Measured properties

| compound | electron mobility [cm²/(V s)], lab-measured |
|---|---|
| Au (film, film much thicker than mean free path, Hall, 298 K) | 30 |
| GaN (P63mc, wurtzite, n-type, carrier density 1-2e18 per cm3, 298 K) | 100 |
| SnS2 (n-type, vapor transport, as grown, sulfur-deficient, 298 K) | 26 |
| AlP (300 K) | 50 |
| GaAs (film, 2e+19 carriers per cm³, n-type, Te-doped, 2 um MBE layer, 77 K) | 850 |
| SnO2 (P42/mnm, rutile) | 250 |
| InN (film, 7e+17 carriers per cm³, n-type, polycrystalline, sputtered from metallic In target, Hall) | 730 |
| CdSnAs2 (9e+16 carriers per cm³, 298 K) | 22000 |
| TiO2 (P42/mnm, rutile, n-type, deduced from Seebeck data, along c, 298 K) | 0.56 |
| Ga2O3 (C2/m, film, 4e+16 carriers per cm³, β, Sn-doped, MBE on (010) Ga2O3:Mg) | 130 |
| Si (diamond, drift, 300 K) | 1500 |
| SiC (P63mc, 1e+13 carriers per cm³, 6H, n-type, 77 K) | 710 |
| InSb (low field) | 77000 |
| Te (hexagonal, 300 K) | 1700 |
| Ge (high purity, n-type, 300 K) | 4000 |
| Ge (purest available material, drift, 300 K) | 3900 |
| TiO2 (P42/mnm, film, rutile, polycrystalline thin film, grain-boundary limited, Hall, 298 K) | 0.1 |
| InN (P63mc, wurtzite) | 3200 |
| InP (film, 2e+15 carriers per cm³, n-type, MOVPE from phosphine, Hall, 300 K) | 3700 |
| InP (5.5e+16 carriers per cm³, n-type, 293 K) | 3070 |
| ZnO (film, 4.9e+20 carriers per cm³, V-doped, 0.45-2.7 at.%, Hall) | 25.5 |
| Si (largest measured, nearly pure, 300 K) | 1300 |
| SnSe2 (P-3m1, CdI2 type, n-type, undoped, along c, 298 K) | 30 |
| ZnO (9e+16 carriers per cm³, n-type, before plasma treatment, Hall, 298 K) | 190 |